Measured properties

## Ge (weighted average)
Lab-measured results
hole mass: 0.37 m_e

## ZnS (zincblende and wurtzite not distinguished, 300 K)
Lab-measured results
hole mass: 0.58 m_e

## CoSb3 (Im-3, skutterudite, unfilled)
Lab-measured results
hole mass: 0.28 m_e

## Mg2Sn (Fm-3m, antifluorite)
Lab-measured results
hole mass: 1 m_e

## PbS (transverse)
Lab-measured results
hole mass: 0.075 m_e

## Ge (light holes, 4 K)
Lab-measured results
hole mass: 0.044 m_e

## PbSe (lightly doped, 300 K)
Lab-measured results
hole mass: 0.34 m_e

## Pb0.63Sn0.37Te (2.3e+20 carriers per cm³, electric susceptibility mass, p-type, 77 K)
Lab-measured results
hole mass: 0.45 m_e